Experimental results

formula	formation enthalpy (experimental) [kJ/mol]
MgH2 (P42/mnm, rutile)	-75.3
NaClO4 (298 K)	-382.8
PH4I (298 K)	-69.87
SiI4 (Pa-3, 298 K)	-189.5